Measured properties

Ba2TbBi0.5Sb0.5O6 (polycrystal, cubic double perovskite, citrate pyrolysis sample, for Tb) by measurement -> effective paramagnetic moment 8.9 μB